Laboratory data

Experiments find that P4O10 (orthorhombic II) has a melting point of 562 °C.
Experiments find that NaOH has a melting point of 328 °C.
Experiment gives Au (ccp) a melting point of 1060 °C.
Experiments find that Tl2CO3 has a melting point of 269 °C.
Experiment gives Fe2P a melting point of 1360 °C.
Experiment gives Mg2Ho (P63/mmc, MgZn2 type, incongruent (peritectic)) a melting point of 695 °C.
Experiments find that Cs3Hg20 (congruent) has a melting point of 158 °C.
Experiments find that Cs2TeI6 (α) has a melting point of 558 °C.
Experiments find that As2O5 has a melting point of 700 °C.
Experiment gives Ni(NO3)2(H2O)6 (melts in its water of crystallisation) a melting point of 56 °C.
Experiment gives Ca(NO3)2(H2O)3 (triclinic) a melting point of 51 °C.
Experiments find that AgCl has a melting point of 455 °C.
Experiment gives WF6 (cubic) a melting point of 2 °C.
Experiment gives Cd(NO3)2(H2O)4 a melting point of 59 °C.
Experiments find that In0.53Ga0.47As has a melting point of 1100 °C.
Experiment gives CuGaSe2 (incongruent, peritectic reaction) a melting point of 1090 °C.